[measured] Hg0.851Cd0.149Te (1e+16 carriers per cm³, at Fermi level, degenerate n-type, 100 K): electron mass = 0.007 m_e
[measured] InP (cubic (Td)): electron mass = 0.073 m_e
[measured] Cd3P2 (cyclotron mass, B perpendicular to fourfold axis): electron mass = 0.049 m_e
[measured] GaAs (approximate): electron mass = 0.07 m_e
[measured] GaAs (F-43m, zincblende, conductivity, 77 K): electron mass = 0.067 m_e
[measured] GaAs (Gamma minimum, band edge): electron mass = 0.067 m_e
[measured] Si (conductivity (optical) mass, heavily Sb-doped n-type): electron mass = 0.258 m_e
[measured] Cd3(As0.5P0.5)2 (1.9e+18 carriers per cm³, density-of-states, at the Fermi level, not band bottom, 300 K): electron mass = 0.045 m_e
[measured] InSb (Γ valley, 298 K): electron mass = 0.014 m_e
[measured] GaP (camel's-back, strongly nonparabolic band, longitudinal): electron mass = 7.25 m_e
[measured] ZnO (P63mc, wurtzite, bare band mass at conduction band minimum, in the basal plane): electron mass = 0.247 m_e
[measured] Cu2O (polaron mass): electron mass = 0.99 m_e
[measured] Ge (conductivity average of transverse and longitudinal masses): electron mass = 0.12 m_e
[measured] AgCl (polaron): electron mass = 0.43 m_e
[measured] GaAs (direct-gap conduction band edge): electron mass = 0.066 m_e
[measured] Si (conductivity, from measured longitudinal and transverse masses): electron mass = 0.2588 m_e